## Cu3SbSe4 (tetragonal)
Experimental results
unit cell: a = 5.654 Å, c = 11.256 Å

## BiFe0.9Ni0.1O3 (R3c, powder, rhombohedral)
Experimental results
unit cell: a = 5.574 Å, c = 13.84 Å